compound	refractive index (lab-measured)
K2Mg5Si12O30 (at 589 nm, along c)	1.55
MgAlBO4 (Pnma, at 589 nm, sinhalite, greatest principal value)	1.71
NH4ClO4 (at 589 nm, orthorhombic, least principal value)	1.4818
Na4Al3Si3O12Cl (at 589 nm, sodalite, mean value)	1.48
KAlSi3O8 (at 589 nm, orthoclase)	1.525
BN (at 589 nm, 4-coordinated)	2.117
Al2SiO4F2 (at 589 nm, topaz, natural, least principal value)	1.61
NH4Rh(SO4)2(H2O)12 (at 589 nm)	1.515
NaCl (at 500 nm)	1.5517
LiFePO4 (Pnma, at 589 nm, triphylite, middle principal value)	1.695
KAlSi3O8 (at 589 nm, high sanidine, middle principal value)	1.525
RbClO4 (at 656 nm, orthorhombic, least principal value)	1.4674
CaAl2O4 (at 589 nm, single value)	1.643
Be3Al2Si6O18 (beryl, mean of principal indices)	1.57
Fe2(SO4)3(H2O)9 (at 589 nm, coquimbite, along c)	1.548
TlAl(SO4)2(H2O)12 (at 656 nm, alum, 283 to 296 K)	1.4944
MgSiO3 (Pbca, at 589 nm, orthopyroxene, greatest principal value)	1.658
K2NaAlF6 (Pa-3, at 589 nm, elpasolite)	1.376
K2SO4 (at 656.3 nm, arcanite, greatest principal value)	1.4954
Cu2O (cuprite, approximate)	2.85
NaBr (Fm-3m, n infinity, electronic long-wavelength limit)	1.615
SiO2 (Cc, at 589 nm, tridymite, average over directions)	1.47
MgF2 (film, visible)	1.38
Zn4Si2O7(OH)2(H2O) (at 589 nm, calamine, middle principal value)	1.617